According to lab measurements, Ag3In2Mo15Se19 (R-3c, In2Mo15Se19 type) has a unit cell of a = 9.966 Å, c = 57.288 Å.
According to lab measurements, Mg0.9Mn0.1Fe2O4 (Fd-3m, ceramic, spinel, quenched from 1400 C) has a unit cell of a = 8.406 Å.
According to lab measurements, AgYS2 (monoclinic AgYbS2 type) has a unit cell of a = 7.66 Å, b = 7.66 Å, c = 12.02 Å.
According to lab measurements, Fe2TiO4 (Fd-3m, ulvospinel, spinel type) has a unit cell of a = 8.504 Å.
According to lab measurements, As2Se3 (monoclinic) has a unit cell of a = 4.3 Å, b = 9.94 Å, c = 12.84 Å.
In the laboratory, La0.8Gd0.2TiO3 (powder, orthorhombic Pbnm, 298 K) shows a unit cell of a = 5.593 Å, b = 5.627 Å, c = 7.885 Å.
According to lab measurements, Cd(N3)2 (orthorhombic) has a unit cell of a = 7.82 Å, b = 6.46 Å, c = 16.04 Å.
In the laboratory, Au2HfIn (Fm-3m, powder, Cu2AlMn type, major phase of a two-phase alloy; Heusler ordering not confirmed) shows a unit cell of a = 6.514 Å.
According to lab measurements, Li10Ge0.7Si0.3P2S12 has a unit cell of a = 8.68 Å, c = 12.579 Å.
According to lab measurements, DyFe1.2Al0.8 (P63/mmc, MgZn2 type) has a unit cell of a = 5.4 Å, c = 8.78 Å.
In the laboratory, SnS (herzenbergite) shows a unit cell of a = 4.33 Å, b = 11.19 Å, c = 3.98 Å.
In the laboratory, W (bcc, hydrogen annealed at 1400 C) shows a unit cell of a = 3.165 Å.
According to lab measurements, CaNaSb2O6F (Fd-3m, pyrochlore) has a unit cell of a = 10.3 Å.
According to lab measurements, Mg10Si3O14(OH)4 (superhydrous phase B, 623 K) has a unit cell of a = 5.127 Å, b = 14.056 Å, c = 8.755 Å.
In the laboratory, Co(UO2)2(AsO4)2(H2O)8 (P4/nmm, meta-kirchheimerite) shows a unit cell of a = 7.17 Å, c = 17.36 Å.
In the laboratory, Zr0.85Ca0.15O1.85 (Fm-3m, cubic CaF2 type, phase in directionally solidified eutectic with NiO) shows a unit cell of a = 5.12 Å.
According to lab measurements, Cu2HgSnSe4 (tetragonal) has a unit cell of a = 5.825 Å.
According to lab measurements, Al (Fm-3m, fcc, 293 K) has a unit cell of a = 4.048 Å.
In the laboratory, Pb3Zn3(TeO6)(VO4)2 (P321, trigonal) shows a unit cell of a = 8.608 Å, c = 5.186 Å.
According to lab measurements, Fe7S8 (P31, pyrrhotite, P3_1) has a unit cell of a = 6.867 Å, c = 17.062 Å.
According to lab measurements, (ZrO2)92(Y2O3)7.95(Tb4O7)0.05 (Fm-3m, powder, cubic (c-ZrO2), as-grown, before annealing) has a unit cell of a = 5.137 Å.
In the laboratory, RbH2AsO4 (298 K) shows a unit cell of a = 7.793 Å, c = 7.467 Å.
According to lab measurements, Al2Au (specimen composition Al1.95Au, 287 K) has a unit cell of a = 5.996 Å.
In the laboratory, LuN shows a unit cell of a = 4.76 Å.
In the laboratory, K0.89Na0.11AlSi3O8 (low-temperature monoclinic alkali feldspar, natural sample) shows a unit cell of a = 8.568 Å, b = 12.964 Å, c = 7.216 Å.
In the laboratory, CaCe(CO3)2F (synchisite) shows a unit cell of a = 7.1 Å, c = 54.72 Å.
In the laboratory, K2Zn(NH2)4 shows a unit cell of a = 6.76 Å, b = 7.56 Å, c = 7.99 Å.
In the laboratory, Se (β-Se8 (monoclinic), P21/a setting, 293 K) shows a unit cell of a = 12.85 Å, b = 8.07 Å, c = 9.31 Å.
In the laboratory, ErFeMnO4 (R-3m, (1,1)-type) shows a unit cell of a = 3.48 Å, c = 25.55 Å.
In the laboratory, Y0.33Al1.90Si10.02O1.60N14.40 (α-sialon (α-Si3N4 type), trigonal) shows a unit cell of a = 7.794 Å, c = 5.678 Å.
In the laboratory, In0.2Sn6Bi1.8Se9 (orthorhombic) shows a unit cell of a = 4.181 Å, b = 13.799 Å, c = 31.953 Å.
According to lab measurements, InN (P63mc, wurtzite, 298 K) has a unit cell of a = 3.538 Å, c = 5.704 Å.